formula, source, density [g/cm³]
"KSn5Bi5Se13 (monoclinic, calculated from X-ray cell)", measured, 6.668